CeS2 (Pnma, orthorhombic) was studied experimentally, and its density equals 4.9 g/cm³.